When YCo3B2 (P6/mmm, 298 K) is measured, the unit cell is a = 5.042 Å. Researchers measured Mg0.94(BH4)(NH2)0.88 (I41, tetragonal, 300 K) and found that its unit cell is a = 5.792 Å, c = 20.632 Å. Researchers measured VN (Fm-3m, NaCl type) and found that its unit cell is a = 4.129 Å. Researchers measured Cu2SiS3 (low-temperature, 298 K) and found that its unit cell is c = 10.156 Å. When Ti5Sn3 (P63/mcm, Mn5Si3 type) is measured, the unit cell is a = 8.049 Å. Researchers measured Sr5Sn2P6 (Ca5Sn2As6 type) and found that its unit cell is a = 13.842 Å, b = 12.161 Å, c = 4.118 Å. When K2SnTe5 (tetragonal) is measured, the unit cell is a = 8.481 Å, c = 15.369 Å. Researchers measured TaFe2 (hexagonal) and found that its unit cell is a = 4.81 Å, c = 7.85 Å.